## GdCa4O(BO3)3 (along b, 403 K)
Measured results
thermal conductivity: 1.22 W/(m K)

## C (Fd-3m, diamond, approximate value, 298 K)
Measured results
thermal conductivity: 1000 W/(m K)

## LaSc3(BO3)4 (undoped host)
Measured results
thermal conductivity: 3.52 W/(m K)

## Cu (100 K)
Measured results
thermal conductivity: 467 W/(m K)

## TiC (298 K)
Measured results
thermal conductivity: 20.5 W/(m K)

## HgSe (n-type, 2.1e17 cm-3 at 4.2 K, 300 K)
Measured results
thermal conductivity: 1.7 W/(m K)

## Al (350 K)
Measured results
thermal conductivity: 237 W/(m K)

## Ag (mean over 0-100 C, 273 to 373 K)
Measured results
thermal conductivity: 425 W/(m K)

## Si (lattice part, doped to Seebeck 200 uV/K, 298 K)
Measured results
thermal conductivity: 113 W/(m K)

## SiC (ceramic, mirror substrate material)
Measured results
thermal conductivity: 165 W/(m K)

## Ti3SiC2 (P63/mmc, ceramic, 312 MAX phase, 298 K)
Measured results
thermal conductivity: 43 W/(m K)

## Pt (fcc, 273 to 373 K)
Measured results
thermal conductivity: 71.1 W/(m K)

## SiO2 (quartz, along c, 373 K)
Measured results
thermal conductivity: 9 W/(m K)

## Mo (highest-purity specimen, 100 K)
Measured results
thermal conductivity: 179 W/(m K)

## Ag9TlTe5 (R-3c, rhombohedral)
Measured results
thermal conductivity: 0.22 W/(m K)

## B (crystalline boron, 298 K)
Measured results
thermal conductivity: 25.96 W/(m K)

## MgO
Measured results
thermal conductivity: 30 W/(m K)

## Ag0.005Sn0.995S (polycrystal, lattice part, 873 K)
Measured results
thermal conductivity: 0.4 W/(m K)

## CeFe3.5Co0.5Sb12 (Im-3, polycrystal, 5.7e+21 carriers per cm³, filled skutterudite, total, p-type, 98% dense, 298 K)
Measured results
thermal conductivity: 2.2 W/(m K)

## TiO2 (rutile, along c, 20 K)
Measured results
thermal conductivity: 1000 W/(m K)

## Re (400 K)
Measured results
thermal conductivity: 46.1 W/(m K)

## ZrO2 (temperature not stated; listed under fluorite structure)
Measured results
thermal conductivity: 1.7 W/(m K)

## In (bct, 400 K)
Measured results
thermal conductivity: 74.5 W/(m K)

## Pb0.5In0.5 (273 K)
Measured results
thermal conductivity: 20.2 W/(m K)